Measured properties

Researchers measured Al(UO2)2(VO4)2(OH)(H2O)11 (at 589 nm, vanuralite, greatest principal value) and found that its refractive index is 1.9.
When AgGaS2 (I-42d, at 675 nm, along c) is measured, the refractive index is 2.5.
Researchers measured BaTiO3 (at 630 nm, tetragonal, in the basal plane, 298 K) and found that its refractive index is 2.4.
When La3Ga5SiO14 (at 589 nm, langasite, least principal value) is measured, the refractive index is 1.9.
When Cu (at 589.3 nm, bulk metal) is measured, the refractive index is 0.64.
When KAlSi3O8 (at 589 nm, orthoclase, natural, Or90.5Ab7.1An2.4, middle principal value) is measured, the refractive index is 1.5.
When Rb4Th(NCS)8 (at 589 nm, middle principal value) is measured, the refractive index is 1.7.
Researchers measured CoCl2(H2O)6 (at 589 nm, albrittonite, greatest principal value) and found that its refractive index is 1.6.
Researchers measured CdTe (at 589 nm) and found that its refractive index is 3.
When SrCO3 (at 589 nm, strontianite, aragonite type, low end of mineral range, Ca- and Ba-poor, greatest principal value) is measured, the refractive index is 1.7.
When Pb3O4 (P-4b2, at 671 nm, tetragonal) is measured, the refractive index is 2.4.
Researchers measured K2Mg(SO4)2(H2O)6 (at 589 nm, picromerite, anisotropic crystal) and found that its refractive index is 1.5.
When NaCaB5O6(OH)6(H2O)5 (at 589 nm, ulexite, single value listed) is measured, the refractive index is 1.5.
When K4Na2Ca9Al18(OH)36(PO3OH)12(PO4)6(H2O)8 (at 589 nm, englishite, greatest principal value) is measured, the refractive index is 1.6.
Researchers measured SiO2 (at 3000 nm, α-quartz, along c, 291 K) and found that its refractive index is 1.5.
Researchers measured NH4H2PO4 (at 546.1 nm, approximate value, in the basal plane, 298 K) and found that its refractive index is 1.5.
Researchers measured Al2SiO5 (at 589 nm, sillimanite, least principal value) and found that its refractive index is 1.7.
Researchers measured Na3Sr(PO4)(CO3) (P21, at 589 nm, crawfordite, natural sample, about 0.81 Sr per formula, least principal value) and found that its refractive index is 1.5.
Researchers measured Pb2Mn2Si2O9 (C2221, at 589 nm, kentrolite, greatest principal value) and found that its refractive index is 2.3.
Researchers measured KCl (at 10000 nm) and found that its refractive index is 1.5.
Researchers measured RbAlSi3O8 (at 589 nm, least principal value) and found that its refractive index is 1.5.
Researchers measured CaMoO4 (at 1083 nm, in the basal plane, 292.65 K) and found that its refractive index is 1.9.
Researchers measured Mg7Si8O22(OH)2 (Pnma, at 589 nm, anthophyllite, least principal value) and found that its refractive index is 1.6.
Researchers measured BaF2 (at 325 nm) and found that its refractive index is 1.5.
When NaOH (at 589 nm, orthorhombic, middle principal value) is measured, the refractive index is 1.5.
Researchers measured KLiMg2Si4O10F2 (at 589 nm, taeniolite, middle principal value) and found that its refractive index is 1.6.
When Na7(AsO4)2F(H2O)19 (at 589 nm) is measured, the refractive index is 1.5.
When PbAlF3(OH)2 (P-1, at 589 nm, artroeite, middle principal value) is measured, the refractive index is 1.7.
When Li2Si2O5 (approximate) is measured, the refractive index is 1.6.
When TiO2 (P42/mnm, at 436 nm, rutile, in the basal plane) is measured, the refractive index is 2.8.
When CaCO3 (R-3c, at 656.3 nm, calcite, along c, 291 K) is measured, the refractive index is 1.5.
When CoSiF6(H2O)6 (at 589 nm, middle principal value) is measured, the refractive index is 1.4.